Experimental results

Cs2RhCl6 (for Rh, 78 K) was studied experimentally, and its effective paramagnetic moment equals 1.4 μB.
As measured, FeS (troilite, Fe1-xS, x near 0, for Fe) is found to have an effective paramagnetic moment of 5.5 μB.
K2PbCo(NO2)6 (low-spin octahedral Co(II), for Co) was studied experimentally, and its effective paramagnetic moment equals 1.8 μB.
As measured, UO2 (Fm-3m, CaF2 type, for U) is found to have an effective paramagnetic moment of 3.2 μB.
CoO (Co2+ ion, for Co) was studied experimentally, and its effective paramagnetic moment equals 5.1 μB.
As measured, DyNi2Si2 (for Dy) is found to have an effective paramagnetic moment of 11 μB.
As measured, DyRhIn5 (P4/mmm, HoCoGa5 type, Curie-Weiss fit above 150 K, 0.1 T, for Dy, along [100]) is found to have an effective paramagnetic moment of 11 μB.
As measured, V4O7 (low-temperature phase, between 40 and 250 K, for V) is found to have an effective paramagnetic moment of 0.7 μB.
As measured, Dy2(SO4)3 (for Dy, 293 to 673 K) is found to have an effective paramagnetic moment of 10 μB.
As measured, Fe0.007Cu0.993 (spin-glass alloy, clusters may enhance moment, for Fe) is found to have an effective paramagnetic moment of 6 μB.
As measured, Gd3Rh2 (polycrystal, tetragonal Y3Rh2 type, for Gd) is found to have an effective paramagnetic moment of 8.3 μB.
Mn0.50Ga0.50 (for Mn, 673 to 958 K) was studied experimentally, and its effective paramagnetic moment equals 4.1 μB.
As measured, CeRhSi3 (I4mm, BaNiSn3 type, Curie-Weiss fit above about 150 K, for Ce, along a) is found to have an effective paramagnetic moment of 2.6 μB.
DySb (Fm-3m, NaCl type, for Dy) was studied experimentally, and its effective paramagnetic moment equals 11 μB.
RbO2 (III, per O2- ion, Curie-Weiss fit, for O) was studied experimentally, and its effective paramagnetic moment equals 2.1 μB.
CrSe (P63/mmc, NiAs type, for Cr) was studied experimentally, and its effective paramagnetic moment equals 4.9 μB.
As measured, Nd (α, for Nd, 290 to 500 K) is found to have an effective paramagnetic moment of 3.7 μB.
DyCoAl (P63/mmc, MgZn2 type, for Dy) was studied experimentally, and its effective paramagnetic moment equals 11 μB.
As measured, MoCl3 (paramagnetic form from MoCl5 decomposition, corrected for temperature-independent term, for Mo, 90 to 300 K) is found to have an effective paramagnetic moment of 1 μB.
As measured, CeCu2Si2 (for Ce) is found to have an effective paramagnetic moment of 2.6 μB.
Cs2VF6 (approximate value, for V, 295 K) was studied experimentally, and its effective paramagnetic moment equals 1.7 μB.
Pr (hexagonal, for Pr) was studied experimentally, and its effective paramagnetic moment equals 3.6 μB.
Pr2(SO4)3(H2O)8 (for Pr, 298 K) was studied experimentally, and its effective paramagnetic moment equals 3.5 μB.
ErPt2Al3 (Cmmm, YPt2Al3 type, for Er) was studied experimentally, and its effective paramagnetic moment equals 9.8 μB.
CePd2Si2 (for Ce) was studied experimentally, and its effective paramagnetic moment equals 2.5 μB.
As measured, Os(NH3)6Br3 (for Os, 90 K) is found to have an effective paramagnetic moment of 1.6 μB.
YbNi4P2 (P42/mnm, ZrFe4Si2 type, for Yb, in the basal plane, 200 to 400 K) was studied experimentally, and its effective paramagnetic moment equals 4.5 μB.
Ru(NH3)5Cl3(H2O) (for Ru, 293 K) was studied experimentally, and its effective paramagnetic moment equals 2.2 μB.
As measured, HoRh2Ge2 (for Ho) is found to have an effective paramagnetic moment of 11 μB.
As measured, La1.45Nd0.4Sr0.15CuO4 (oxygen content 4-y, for Nd) is found to have an effective paramagnetic moment of 3.9 μB.
MnS (P63mc, γ, B4, for Mn) was studied experimentally, and its effective paramagnetic moment equals 6.1 μB.
CaUF6 (for U) was studied experimentally, and its effective paramagnetic moment equals 3.2 μB.